Measured properties

compound, source, unit cell
"RbOH (α, TlI type (B33))", measured, "a = 4.15 Å, b = 4.3 Å, c = 12.2 Å"
"Mn1.77Sn (P63/mmc, B8_2 (Ni2In type))", measured, "a = 4.4 Å, c = 5.52 Å"
"Na2FeVF7 (P3121, trigonal weberite)", measured, "a = 7.436 Å, c = 18.262 Å"
Mg9Si5 (P63), measured, "a = 12.411 Å, c = 12.345 Å"
"Na2ScGeO4(OH) (R2 type, orthorhombic)", measured, "a = 12.34 Å, b = 13.78 Å, c = 5.53 Å"
Cs3TaO8 (K3CrO8 type), measured, "a = 7.38 Å, c = 8.36 Å"
"EuF3 (P-3c1, powder, tysonite type)", measured, "a = 6.919 Å, c = 7.09 Å"
"RbCoF3 (Pm-3m, cubic perovskite, 298 K)", measured, a = 4.141 Å
CaMnSb2 (SrZnSb2 type), measured, "a = 22.11 Å, b = 4.312 Å, c = 4.344 Å"
Au0.35Sb0.65Li (ordered Zintl phase), measured, a = 6.428 Å
"Si3N4 (α, trigonal)", measured, c = 5.615 Å
Ba3Dy4O9, measured, "a = 6.115 Å, c = 25.245 Å"
NdCo1.33Sn4.33 (PrRh1.33Sn4.33 type), measured, a = 9.553 Å
"Cu2GeSe3 (monoclinic, small cell, beta 125.83 deg)", measured, "a = 6.772 Å, b = 3.956 Å, c = 3.958 Å"
"TiCl3 (R-3, DO5)", measured, "a = 6.13 Å, c = 17.54 Å"
"K2SO4 (arcanite, orthorhombic)", measured, "a = 5.772 Å, b = 10.072 Å, c = 7.483 Å"
TiSi2 (orthorhombic), measured, b = 4.783 Å
"Gd2Pd2O7 (Fd-3m, pyrochlore)", measured, a = 10.236 Å
"Pu (powder, α, enriched to 99.9% 242Pu, 80 K)", measured, "a = 6.121 Å, b = 4.773 Å, c = 10.883 Å"
"Al23O27N5 (ceramic, γ-AlON)", measured, a = 7.947 Å
"TaN (ε, hexagonal)", measured, "a = 5.191 Å, c = 2.906 Å"
"VC (Fm-3m, B1 (NaCl))", measured, a = 4.166 Å
Na7.23Ag0.77Ge4Se10 (monoclinic), measured, "a = 8.104 Å, b = 20.156 Å, c = 13.985 Å"
"Na2SO4 (powder, orthorhombic, PDF card 37-1465)", measured, "a = 9.821 Å, b = 12.308 Å, c = 5.862 Å"
"(H3O)Fe3(SO4)2(OH)6 (hydronium jarosite, synthetic)", measured, a = 7.356 Å
"In1.9As0.1S3 (γ-In2S3 type, trigonal, 298 K)", measured, "a = 3.806 Å, c = 9.044 Å"
"ThMn2Ge2 (I4/mmm, ThCu2Si2 type, 600 K)", measured, "a = 4.103 Å, c = 10.911 Å"
"CsHgYSe3 (orthorhombic, 153 K)", measured, "a = 4.223 Å, b = 15.839 Å, c = 10.997 Å"
NaAlSi3O8 (low albite), measured, "a = 8.137 Å, b = 12.787 Å, c = 7.157 Å"
Al2CMo3 (beta-Mn type (A13)), measured, a = 6.86 Å
"UB2 (P6/mmm, AlB2 type)", measured, "a = 3.14 Å, c = 4 Å"
"Y2.66Gd0.34Fe4.19Al0.67Mn0.09O12 (Ia-3d, ceramic, garnet)", measured, a = 12.344 Å